[measured] Na2CO3 (single value): refractive index = 1.535
[measured] Na3Sr(PO4)(CO3) (P21, at 589 nm, crawfordite, natural sample, about 0.81 Sr per formula, least principal value): refractive index = 1.52
[measured] AgBr (at 671 nm, 299 K): refractive index = 2.2318
[measured] BeAl2O4 (Cr3+ doped, in 700-830 nm laser band, along a): refractive index = 1.746
[measured] LiYF4 (I41/a, at 639.5 nm, scheelite, in the basal plane, 300 K): refractive index = 1.453
[measured] Ca2SiB5O9(OH)5 (at 589 nm, howlite, mean index of compact nodules): refractive index = 1.59
[measured] SiO2 (amorphous, at 404.6 nm, fused quartz, relative to air, 288 K): refractive index = 1.4697
[measured] Ca(NH4)2(PO3OH)2(H2O) (at 589 nm, mundrabillaite, natural, greatest principal value): refractive index = 1.552
[measured] NaLiSi2O5(H2O)2 (C2/c, at 589 nm, silinaite, least principal value): refractive index = 1.515
[measured] Li(N2H5)SO4 (at 590 nm, along c, 298 K): refractive index = 1.538
[measured] PbO2 (P42/mnm, at 589 nm, tetragonal, C4 type): refractive index = 2.229
[measured] CsF (at 589 nm): refractive index = 1.484
[measured] Ca(UO2)2(PO4)2(H2O)10 (at 589 nm, autunite, greatest principal value): refractive index = 1.577
[measured] NiO (at 671 nm): refractive index = 2.27
[measured] CaCO3 (R-3c, at 589 nm, calcite, typical value, in the basal plane): refractive index = 1.658
[measured] CdS (average, nominally visible light, 298 K): refractive index = 2.5